Reported measurements

formula	Schottky defect formation energy (measured) [eV]
KCl (enthalpy)	2.54
RbI (Fm-3m, NaCl structure)	1.81
KBr (from doped material)	2.37
PbBr2	1.4